formula & method & thermal conductivity [W/(m K)] \\
\hline
Er2Zr2O7 (fluorite, 1073 K) & experiment & 1.49 \\
Zn (commercially pure, 293 K) & experiment & 120 \\